Experimental results

composition, source, superconducting temperature [K]
"KRb2C60 (Fm-3m, fcc)", experimental, 24
"Hg0.8Tl0.2Ba2Ca4Cu5O12 (ceramic, Hg-1245, onset, as-synthesized)", experimental, 110